compound & method & static permittivity \\
\hline
Si (n-type Czochralski wafer) & experiment & 11.9 \\
SiC (15R, along c, 300 K) & experiment & 10.09 \\
InSb (cubic -43m, constant stress (free)) & experiment & 17.7 \\
LaGaO3 (perovskite, 298 K) & experiment & 25 \\
Ba2NaNb5O15 (constant stress (free), along b, 303 K) & experiment & 242 \\
Ca0.65La0.35Ti0.65Al0.35O3 (ceramic, at microwave frequency) & experiment & 41 \\
GaSe (along c) & experiment & 6.2 \\
YFeO3 (real part, at submillimetre wavelengths (100-1000 GHz), near AF-mode AFMR, along b, 300 K) & experiment & 21.9 \\
CaLa2Nd2Ti4O15 (ceramic, at microwave frequencies) & experiment & 42.3 \\
SiO2 (quartz, x-cut transducer plate, along a) & experiment & 4.58 \\
CaNdAlO4 (at 10 GHz, in the basal plane, 300 K) & experiment & 19.6 \\
NH4H2PO4 (at 1 MHz, in the basal plane, 298 K) & experiment & 55.9 \\
TeO2 (paratellurite, constant stress (unclamped), along c) & experiment & 24.7 \\
S (sublimed sulfur, at 0.1-1 kHz, 298 K) & experiment & 3.69 \\
LiF & experiment & 9.04 \\
LiNbO3 (unclamped (constant stress), along a, 298 K) & experiment & 84.6 \\